Reported measurements

formula	Vickers hardness (measured) [GPa]
Al2O3 (ceramic, 99.5% Al2O3, density 3.8 g/cm3)	15.4
ZrO2 (approximate)	12.7
Si3N4 (ceramic, bearing-grade ceramic, sample B, 196 N load)	14.4
MoC (γ, hexagonal)	19.5
Fe80P13C7 (amorphous)	7.5
ZnAl2O4 (ceramic)	10.5
Cu4Al3 (polycrystal, ζ, 49 N load)	6.11
Cu (HV5, 99.99% purity, after 10 dilatometer heating cycles)	0.39
Zr3AlC2 (P63/mmc, ceramic, 30 N load, reactive hot-pressed)	4.4
(Co0.855Nb0.145)90B10 (amorphous)	8.8
SrF2 (298 K)	1.4
SiC (F-43m, β)	25.5